Measured properties

- Eu0.5Gd0.5Se (polycrystal): magnetic order (experimental) ferromagnetic
- CrI3 (bilayer, zero applied field): magnetic order (experimental) antiferromagnetic
- Co2MnGe (Heusler): magnetic order (experimental) ferromagnetic
- Er (conical structure, ferromagnetic c-axis component): magnetic order (experimental) ferromagnetic
- RbMnF4(H2O) (linear chain, canted with weak ferromagnetic moment): magnetic order (experimental) antiferromagnetic
- TbCoO3: magnetic order (experimental) antiferromagnetic
- BiFeO3 (canted, also ferroelectric): magnetic order (experimental) antiferromagnetic
- Ag2NiFeF7: magnetic order (experimental) ferrimagnetic
- Sr8La6Cu24O41 (chain Cu spins, ferromagnetic within chain, antiferromagnetic between chains): magnetic order (experimental) antiferromagnetic
- Fe5GeTe2 (28 nm thick): magnetic order (experimental) ferromagnetic
- Fe3Si2O5(OH)4 (greenalite): magnetic order (experimental) antiferromagnetic
- KCrF3 (tetragonal distorted perovskite, A-type): magnetic order (experimental) antiferromagnetic